What is the band gap of CeNi5? It has none, as it is a metal.

The band gap of CeRh3 is 0 eV, as it is metallic.